Measured properties

Measurements on Cr0.344Ni0.656 (polycrystal, for Cr, 1223 to 1473 K) yield a diffusion prefactor D0 of 2.42 cm²/s.
By experiment, one obtains for PbSe (1e+18 carriers per cm³, for Au) a diffusion prefactor D0 of 0.056 cm²/s.